## Ti0.46Al0.54 (γ, for Al)
Experimental results
activation energy of diffusion: 3 eV

## InAs (for Cu, 798 to 1163 K)
Experimental results
activation energy of diffusion: 0.54 eV